Measured properties

| compound | Vickers hardness [kgf/mm²], measured |
|---|---|
| FeS2 (Pnnm, marcasite, mean of range 824-1288) | 1121 |
| Al0.3CoCrFeNi | 105 |
| Cu3As (domeykite) | 206 |
| VC0.87 (Fm-3m, B1 (NaCl)) | 2480 |
| VC (Fm-3m, NaCl type, load 0.025 kgf) | 2600 |
| CoCrFeMnNi (polycrystal, fcc, as-built by selective laser melting) | 261 |
| Al2O3 (sapphire, synthetic sapphire) | 2720 |
| Cu (polycrystal, commercial purity, coarse-grained (65 um) tube before deformation, microhardness) | 59 |
| TiN (film, HV0.02, CVD layer on 42CrMo4 steel) | 1775 |
| ZrBe13 (2.5 kg load, 298 K) | 1000 |
| Cu (average, unplated substrate) | 50 |
| HfC (Fm-3m, NaCl type) | 2830 |
| TaC | 1519 |
| TiB2 (HV0.2, 0.2 kgf load) | 3480 |
| La (polycrystal, approximate, evaluated value, 298 K) | 40 |
| Ti (polycrystal, annealed bulk) | 97 |
| Zr0.8Lu0.2O1.9 (Fm-3m, polycrystal, cubic fluorite, arc-melted, 50 g load, nominal composition) | 1450 |
| Mo0.674Re0.326 (77 K) | 438 |
| Ba8Pt3.3Ge41.6 (Pm-3n, clathrate-I) | 483 |
| PbBi2Te2S2 (aleksite, average, 20 g load) | 51 |
| Mo2C (hexagonal, microhardness) | 1500 |
| ZrC (fcc metal lattice) | 2840 |